Laboratory data

compound & method & defect level above the valence band [eV] \\
\hline
Ge (substitutional Cu, -/2- transition, dislocated high-purity Ge, for Cu) & experiment & 0.33 \\
GaN (one of four Zn-related levels, for Zn) & experiment & 1.7 \\
Si (acceptor, for Ga, 298 K) & experiment & 0.07 \\
GaAs (complex involving Si, tentative assignment, for Si complex) & experiment & 0.1 \\
Si (hole emission activation energy, for Si di-interstitial) & experiment & 0.65 \\
C (diamond, acceptor, for B) & experiment & 0.4 \\
GaAs (acceptor (-/0), substitutional on cation site, for Ni) & experiment & 0.22 \\
Si (double donor, interstitial Hf, doped in melt, for Hf) & experiment & 0.32 \\
GaAs (acceptor, As site, for C) & experiment & 0.026 \\
GaAs (acceptor, on As site, for Ge) & experiment & 0.04 \\
Si (p-type, electron-irradiated, for divacancy) & experiment & 0.19 \\
Ge (double acceptor, second ionization, for Co) & experiment & 0.43 \\